## SmF3 (at 589 nm, greatest principal value)
Experimental results
refractive index: 1.607